Values from experiment

| compound | formation enthalpy [kJ/mol], measured |
|---|---|
| C (Fd-3m, diamond, relative to graphite, 298 K) | 1.89 |
| Mg2Ga (derived from measured fusion and liquid mixing enthalpies) | -27.2 |
| La(NO3)3(H2O)6 (hexahydrate) | -3097.2 |
| Li2C2 | -59 |
| Ag2O (298.15 K) | -31.1 |
| CsBr (298 K) | -406 |
| BaH2 (298 K) | -178.7 |
| BeF2 (298 K) | -1011 |
| BI3 | -37 |
| Mg2V2O7 (triclinic, 298 K) | -2835.9 |
| Nd2(SeO3)3 (crystalline, mean of two differing calorimetric results, 298.15 K) | -2841 |
| ZnO (298 K) | -350.6 |
| S (monoclinic, 298 K) | 0.33 |
| WCl5 (NbCl5 type) | -513 |
| LiOH(H2O) (298 K) | -790.5 |
| Na2SiO3 (298 K) | -1518 |
| Be(OH)2 (amorphous, fresh precipitate, 298 K) | -897.9 |
| CaTl | -163.2 |
| KAl2(AlSi3O10)(OH)2 (muscovite, 298.15 K) | -5971.6 |
| MnO (298 K) | -384.9 |
| Li2B4O7 (tetragonal) | -3377 |
| Ca5Si6O17(H2O)3 (298 K) | -9937 |
| NiS (298 K) | -88 |
| Cs2U2O7 (recalculated with revised auxiliary data, 298.15 K) | -3225.5 |